Laboratory data

According to lab measurements, Cr3C2 (ceramic, 298 K) has a Young's modulus of 385 GPa.

According to lab measurements, Ag (at 273 or 293 K) has a Young's modulus of 75 GPa.

According to lab measurements, Si3N4 (amorphous, film, PECVD deposited) has a Young's modulus of 210 GPa.

According to lab measurements, Ho has a Young's modulus of 67 GPa.

According to lab measurements, Fe78Si10B12 (amorphous) has a Young's modulus of 128 GPa.

In the laboratory, B4C (293 K) shows a Young's modulus of 451 GPa.

According to lab measurements, C (diamond) has a Young's modulus of 1210 GPa.

In the laboratory, Fe78Mo2B20 (amorphous) shows a Young's modulus of 144 GPa.